When TlBr is measured, the zone-centre LO phonon is 101 cm⁻¹.

Researchers measured AlAs (300 K) and found that its zone-centre LO phonon is 402 cm⁻¹.

Researchers measured InP (298 K) and found that its zone-centre LO phonon is 348 cm⁻¹.

Researchers measured BN (polycrystal, cubic, 300 K) and found that its zone-centre LO phonon is 1300 cm⁻¹.

When RbBr is measured, the zone-centre LO phonon is 127 cm⁻¹.

When In0.53Ga0.47As (F-43m, zincblende, InAs-type mode, 298 K) is measured, the zone-centre LO phonon is 230 cm⁻¹.

Researchers measured CdSe (P63mc, wurtzite, A1) and found that its zone-centre LO phonon is 214 cm⁻¹.

When InSb is measured, the zone-centre LO phonon is 190 cm⁻¹.

Researchers measured SrO and found that its zone-centre LO phonon is 472 cm⁻¹.

Researchers measured NiO (Fm-3m, NaCl type) and found that its zone-centre LO phonon is 580 cm⁻¹.

Researchers measured AgI (P63mc, β, wurtzite, E1) and found that its zone-centre LO phonon is 124 cm⁻¹.

When CdS (P63mc, wurtzite, A1, along c, 298 K) is measured, the zone-centre LO phonon is 305 cm⁻¹.

When Cd0.8Mn0.2Te (CdTe-like mode, 298 K) is measured, the zone-centre LO phonon is 161 cm⁻¹.

Researchers measured In0.53Ga0.47As (zincblende, GaAs-type mode, 298 K) and found that its zone-centre LO phonon is 272 cm⁻¹.

When Ga0.47In0.53As (InAs-like mode, epitaxial layer) is measured, the zone-centre LO phonon is 236 cm⁻¹.

Researchers measured PbF2 (β) and found that its zone-centre LO phonon is 337 cm⁻¹.